Measured properties

## SiC (293 K)
Measured results
thermal conductivity: 0.59 W/(cm K)